Experimental results

[experimental] CaF2 (2p3/2, for Ca): core-level binding energy = 347.7 eV
[experimental] TiB2 (B 1s, C 1s = 284.6 eV, in Ti+BN heated at 1400 °C, for B): core-level binding energy = 187.57 eV